Reported measurements

Q: What bond length has been measured for CdCl2 (CdX2 type (layered), for Cd-Cl)?
A: 2.652 Å.

Q: What bond length has been measured for CrCl3 (C2/m, monoclinic, shorter of two distances, for Cr-Cl)?
A: 2.34 Å.

Task: give the experimental result for Zn4Se(BO2)6 (powder, boralite (sodalite type), for Zn-O).
Answer: bond length 2.008 Å

Task: give the experimental result for KH2PO4 (P-O in phosphate group, for P-O).
Answer: bond length 1.538 Å

Q: What bond length has been measured for NPF2 (Cmc21, chain polymer, orthorhombic, cis-trans planar chain polymer, for P-N)?
A: 1.52 Å.

Task: give the experimental result for HoBa2Cu3O7 (Pmmm, orthorhombic, Cu(2)-O(2) in-plane bond, for Cu-O).
Answer: bond length 1.938 Å

Task: give the experimental result for (NH4)4Mo2(NCS)8(H2O)6 (first of two independent dimers, for Mo-Mo).
Answer: bond length 2.174 Å

Task: give the experimental result for Na2Ru(NO2)4(NO)(OH)(H2O)2 (to nitro ligand, for Ru-N).
Answer: bond length 2.078 Å

Task: give the experimental result for Gd3(BO3)2F3 (C2/c, Gd1-O1, shortest to a fully ordered O site, for Gd-O, 293 K).
Answer: bond length 2.349 Å

Q: What bond length has been measured for Fe (for Fe-Fe)?
A: 2.48 Å.

Task: give the experimental result for Pu2C3 (I-43d, Pu2C3 type, for Pu-C).
Answer: bond length 2.48 Å

Task: give the experimental result for Mo6S6Br2 (shortest, for Mo-S).
Answer: bond length 2.401 Å

Task: give the experimental result for BaCaAlF7 (mean, 8-coordinate Ca1 site, for Ca-F).
Answer: bond length 2.372 Å

Task: give the experimental result for LiNiO2 (R-3m, α-NaFeO2 type, four short bonds of distorted NiO6 octahedron, for Ni-O).
Answer: bond length 1.91 Å

Q: What bond length has been measured for LaB6 (Pm-3m, CaB6 type, interoctahedral, for B-B)?
A: 1.656 Å.

Q: What bond length has been measured for U (α, shortest of four near-neighbour distances, for U-U, 298 K)?
A: 2.77 Å.

Q: What bond length has been measured for CsMnCl3 (mean metal-anion distance, for Mn-Cl)?
A: 2.545 Å.

Q: What bond length has been measured for Ge0.5Si0.5 (film, alloy film on Si(001), for Ge-Ge)?
A: 2.41 Å.

Q: What bond length has been measured for As2O3 (for As-O)?
A: 1.79 Å.

Q: What bond length has been measured for Cu0.071Cr0.944Fe1.985O4 (Fd-3m, powder, spinel, mean over mixed cations on octahedral B site, for B-O, 298 K)?
A: 2.056 Å.

Task: give the experimental result for SnO (P4/nmm, powder, tetragonal, PbO type, for Sn-O).
Answer: bond length 2.22 Å

Task: give the experimental result for K3B3O6 (R-3c, B-O(1), for B-O).
Answer: bond length 1.331 Å

Task: give the experimental result for K3GdF6 (P21/c, monoclinic, average over GdF6 octahedron, for Gd-F, 298 K).
Answer: bond length 2.21 Å

Task: give the experimental result for NaNO2 (Immm, I, for Na-O, 458 K).
Answer: bond length 2.509 Å

Task: give the experimental result for CdO (for Cd-O).
Answer: bond length 2.35 Å

Task: give the experimental result for SrO (Fm-3m, rock salt, for Sr-O, 298 K).
Answer: bond length 2.573 Å

Task: give the experimental result for MgAl2O4 (Fd-3m, spinel, octahedral site, 4% Mg on site, for Al-O).
Answer: bond length 1.926 Å

Q: What bond length has been measured for RaF2 (Fm-3m, fluorite, for Ra-F)?
A: 2.757 Å.

Q: What bond length has been measured for TmOBr (to four Br in same layer, for Tm-Br)?
A: 3.16 Å.

Q: What bond length has been measured for N(SCl)2(AlCl4) (P21/m, monoclinic, mean, second AlCl4 unit, for Al-Cl)?
A: 2.136 Å.

Q: What bond length has been measured for Ti2O3 (R-3c, corundum type, across shared octahedral face, for Ti-Ti, 450 K)?
A: 2.622 Å.

Task: give the experimental result for La0.5Ca0.5Mn0.85Cu0.15O3 (Pnma, powder, orthorhombic perovskite, mean of six octahedral bonds, nominal composition, for Mn-O, 300 K).
Answer: bond length 1.9528 Å